With a forbidden gap of around 2.0 eV, Pb7S2Br10 is a semiconductor. K2SnAs2S6 is characterized by a forbidden gap of 1.89 eV.